Values from experiment

SnI4 (amorphous, recrystallization to non-molecular fcc phase III) | lab-measured | transition pressure 61 GPa
GaN (P63mc, wurtzite, to rock-salt, on uploading) | lab-measured | transition pressure 52 GPa
S (rhombic (orthorhombic), to triclinic, approximate) | lab-measured | transition pressure 5 GPa
CaCO3 (calcite, to aragonite, equilibrium phase boundary, 302.1 K) | lab-measured | transition pressure 0.39 GPa
BiFeO3 (R3c, to first orthorhombic phase) | lab-measured | transition pressure 4 GPa
SbCl3 (II, to phase III, 298 K) | lab-measured | transition pressure 0.6 GPa
CdTe (F-43m, zincblende, to cinnabar, approximate) | lab-measured | transition pressure 3.5 GPa
Mg0.8Fe0.2O (powder, cubic ferropericlase, to rhombohedral structure, 298 K) | lab-measured | transition pressure 35 GPa
GaAs (Pa-3, SC16, to Cmcm, on pressure increase, 298 K) | lab-measured | transition pressure 22 GPa
Mg0.8Fe0.2O (Fm-3m, rock-salt, to rhombohedral structure, 300 K) | lab-measured | transition pressure 35 GPa
NaAlSi3O8 (intermediate albite, to amorphous, onset of irreversible amorphization, static compression in KBr, uncertainty 4 GPa, 300 K) | lab-measured | transition pressure 24 GPa
NH4NO3 (I, to phase II, 437.7 K) | lab-measured | transition pressure 0.49 GPa